Reported measurements

Researchers measured LiBr (at 1000 nm, cubic, 298 K) and found that its refractive index is 1.778.
When Fe4Al2(CO3)(OH)12(H2O)3 (at 589 nm, caresite, in the basal plane) is measured, the refractive index is 1.599.
When Ni (at 488 nm) is measured, the refractive index is 1.5.
Researchers measured KCl (Fm-3m, at 396.8 nm, sylvine, 293 K) and found that its refractive index is 1.5115.
Researchers measured Be2SiO4 (R-3, at 643 nm, phenakite, relative to air, along c) and found that its refractive index is 1.6674.
When Be3Al2Si6O18 (P6/mcc, at 589 nm, beryl, in the basal plane) is measured, the refractive index is 1.58.
Researchers measured TeO2 (at 671 nm, tellurite, least principal value) and found that its refractive index is 2.
Researchers measured Bi12SiO20 (at 515 nm) and found that its refractive index is 2.615.
When SiC (P63mc, at 671 nm, 6H, in the basal plane) is measured, the refractive index is 2.6273.
Researchers measured TiO2 (P42/mnm, at 1530 nm, rutile, along c) and found that its refractive index is 2.6954.
When AgGaS2 (I-42d, at 490 nm, in the basal plane) is measured, the refractive index is 2.7148.
Researchers measured SrTiO3 (cubic, 298 K) and found that its refractive index is 2.41.
Researchers measured LiNbO3 (at 1000 nm, rhombohedral, in the basal plane, 298 K) and found that its refractive index is 2.237.
When CaB2Si2O8 (at 589 nm, danburite, birefringent) is measured, the refractive index is 1.63.
When Ca10(PO4)6(OH)2 (P21/c, at 583 nm, monoclinic hydroxyapatite, hydrothermally grown, mimetically twinned, in the basal plane) is measured, the refractive index is 1.65.
Researchers measured Na3PO4(H2O)12 (at 589 nm, along c) and found that its refractive index is 1.453.
Researchers measured LiNO3(H2O)3 (at 589 nm, middle principal value) and found that its refractive index is 1.49.
When Al2Si2O5(OH)4 (at 589 nm, kaolinite, least principal value) is measured, the refractive index is 1.565.
Researchers measured ZnS (average index, visible light) and found that its refractive index is 2.4.
Researchers measured LiClO4(H2O)3 (at 589 nm, along c) and found that its refractive index is 1.448.
Researchers measured NH4Cl (at 589 nm, cubic, 298 K) and found that its refractive index is 1.642.
When K2SO4 (visible region) is measured, the refractive index is 1.49.
Researchers measured CaAl2Si3O10(H2O)3 (at 589 nm, scolecite, greatest principal value) and found that its refractive index is 1.519.
Researchers measured MnGaF5(H2O)7 (at 589 nm, orthorhombic) and found that its refractive index is 1.45.
Researchers measured LiAlO2 (at 589 nm, orthorhombic, least principal value) and found that its refractive index is 1.604.
When Si (at 800 nm) is measured, the refractive index is 3.688.
Researchers measured MgFe6Si8O22(OH)2 (at 589 nm, grunerite, greatest principal value) and found that its refractive index is 1.729.
Researchers measured Pb2CO3Cl2 (at 589 nm, in the basal plane) and found that its refractive index is 2.118.
Researchers measured InAs (F-43m, at 10600 nm, zincblende) and found that its refractive index is 3.49.
Researchers measured PbF2 (Fm-3m, at 643.847 nm, β, 291.65 K) and found that its refractive index is 1.7599.
When Ca(PO3)2 (amorphous, at 589.3 nm, melt-quenched glass, nominal batch composition) is measured, the refractive index is 1.551.
When KGd(WO4)2 (at 1060 nm, Nd-doped laser crystal, rounded) is measured, the refractive index is 2.